Values from experiment

[measured] CsBr (polycrystal, Hill average computed from single-crystal elastic constants, 80 K): Poisson's ratio = 0.256